Experimental results

Experiments find that ZrO2 (Fm-3m, cubic) has a unit cell of a = 5.07 Å. Experiment gives TiSb2 (I4/mcm, C16) a unit cell of a = 6.65 Å, c = 5.81 Å. Experiments find that PbWO4 (I41/a, H0_4) has a unit cell of a = 5.45 Å, c = 12.03 Å. Experiments find that Cd(OH)2 (P-3m1, brucite type) has a unit cell of c = 4.7 Å. Experiment gives KMg0.8Fe1.1Al0.1Si4O10(OH)2 (celadonite) a unit cell of a = 5.22 Å, b = 9.05 Å, c = 10.2 Å. Experiment gives NiSi (orthorhombic) a unit cell of c = 5.66 Å. Experiments find that CuCr2O4 (I-42d) has a unit cell of c = 7.79 Å. Experiment gives Po (Pm-3m, simple cubic, structure marked as uncertain, 298 K) a unit cell of a = 3.34 Å. Experiment gives SrCuP2O7 (form I, alpha-Ca2P2O7 type) a unit cell of a = 5.37 Å, b = 8.13 Å, c = 12.46 Å. Experiments find that SrPdGe3 (I4mm, powder, BaNiSn3 type) has a unit cell of a = 4.47 Å, c = 10.29 Å. Experiment gives SnP (hexagonal) a unit cell of a = 8.78 Å, c = 5.98 Å. Experiments find that Fe3Si (Fm-3m, powder, D0_3) has a unit cell of a = 5.65 Å. Experiments find that AlPO4 (P3121, berlinite, 298 K) has a unit cell of a = 4.94 Å, c = 10.97 Å. Experiments find that Fe3O4 (magnetite, monoclinic low-temperature phase, 84 K) has a unit cell of a = 11.89 Å, b = 11.85 Å, c = 16.77 Å. Experiment gives Rh3Sn2 (P63/mmc, partially filled NiAs type (B8), saturated with Rh, about 37.6 at.% Sn) a unit cell of a = 4.34 Å, c = 5.55 Å. Experiment gives WO3 (tetragonal, 1043 K) a unit cell of a = 5.25 Å, c = 3.92 Å.